Experimental results

CaAl2Si2O8(H2O)4 (gismondine) was studied experimentally, and its density equals 2.265 g/cm³.
As measured, Sr12.6Pb6.4Ge11Se44 (hexagonal, calculated from X-ray cell) is found to have a density of 5.34 g/cm³.
Cu2CoGeS4 (tetragonal, from X-ray lattice parameters) was studied experimentally, and its density equals 4.348 g/cm³.
As (gray, rhombohedral, 287 K) was studied experimentally, and its density equals 5.727 g/cm³.
As measured, Pu (monoclinic (α)) is found to have a density of 19.74 g/cm³.
Cu6As4S9 (P1, sinnerite, synthetic, calculated from cell) was studied experimentally, and its density equals 4.46 g/cm³.
Th3P4 (cubic, 298 K) was studied experimentally, and its density equals 8.44 g/cm³.
LaF3 (hexagonal) was studied experimentally, and its density equals 5.93 g/cm³.
As measured, SrMoO4 (298 K) is found to have a density of 4.662 g/cm³.
As measured, Sn (approximate) is found to have a density of 7.3 g/cm³.
As measured, CaMn6Si3O16(H2O)7 (bostwickite) is found to have a density of 2.93 g/cm³.
Bi4Ge3O12 (scintillator crystal) was studied experimentally, and its density equals 7.13 g/cm³.